| compound | core-level binding energy [eV], measured |
|---|---|
| C2F (graphite fluoride (C2F)n, 1s, for F) | 689.3 |
| Ag (3p3/2, for Ag) | 572.8 |